Measured properties

- Na10Fe2(SiO3)8 (at 589 nm, middle principal value): refractive index (measured) 1.609
- CdTe (polycrystal, at 5000 nm, chemical vapour deposited): refractive index (measured) 2.67
- ZnWO4 (at 633 nm): refractive index (measured) 2.19
- Ag (film, at 600 nm, evaporated on glass, annealed or aged): refractive index (measured) 0.06
- ZnO (pigment average, visible): refractive index (measured) 2.02
- Li2B4O7 (at 1529.58 nm, along c, 298 K): refractive index (measured) 1.5367
- ZnS (at 589 nm, α, in the basal plane): refractive index (measured) 2.356
- Zn(NH3)2Br2 (at 589 nm, least principal value): refractive index (measured) 1.6455